Values from experiment

CdSe (F-43m, zincblende, 300 K) | measured | zone-centre TO phonon 169 cm⁻¹
CsI (Pm-3m, film, CsCl structure, 200 K) | measured | zone-centre TO phonon 64 cm⁻¹
Ca0.60Sr0.40F2 (Fm-3m, fluorite) | measured | zone-centre TO phonon 241 cm⁻¹
GaSb | measured | zone-centre TO phonon 225 cm⁻¹
Si (diamond, zero-pressure value from quadratic fit) | measured | zone-centre TO phonon 519.5 cm⁻¹
MnO | measured | zone-centre TO phonon 262 cm⁻¹
CdS (P63mc, wurtzite, E1, 77 K) | measured | zone-centre TO phonon 235 cm⁻¹
Pb0.724Sr0.276Se (film, SrSe-like mode) | measured | zone-centre TO phonon 147.5 cm⁻¹
AlN (P63mc, wurtzite, E1, low temperature) | measured | zone-centre TO phonon 673 cm⁻¹
GaP (F-43m, zincblende) | measured | zone-centre TO phonon 364 cm⁻¹
HgTe (F-43m, zincblende, 77 K) | measured | zone-centre TO phonon 118 cm⁻¹
SiC (F-43m, film, 3C, approximate, film on Si(100), 298 K) | measured | zone-centre TO phonon 795 cm⁻¹
CaF2 (298 K) | measured | zone-centre TO phonon 257 cm⁻¹
KBr (Fm-3m, film, NaCl structure, 200 K) | measured | zone-centre TO phonon 118 cm⁻¹
NaF (Fm-3m, rock-salt) | measured | zone-centre TO phonon 245 cm⁻¹
C | measured | zone-centre TO phonon 1332 cm⁻¹
NaI (110 K) | measured | zone-centre TO phonon 120 cm⁻¹
InSb (300 K) | measured | zone-centre TO phonon 179.9 cm⁻¹
ZnTe (cubic) | measured | zone-centre TO phonon 179 cm⁻¹
Si (optical phonon, from dip in photoconductivity of irradiated Si:Ga, 5 K) | measured | zone-centre TO phonon 519 cm⁻¹
CdS (hexagonal, A1, along c) | measured | zone-centre TO phonon 233 cm⁻¹
TlBr | measured | zone-centre TO phonon 43 cm⁻¹
CdSe (P63mc, wurtzite, E1, in the basal plane, 298 K) | measured | zone-centre TO phonon 172 cm⁻¹
InSb (substrate, 298 K) | measured | zone-centre TO phonon 179 cm⁻¹